Reported measurements

As measured, BaF2 (at 2 MHz) is found to have a static permittivity of 7.3.